What is the forbidden gap of CuGaS2? It is about 2.43 eV. Cu3TaSe4 is known to have a forbidden gap of 2.35 eV.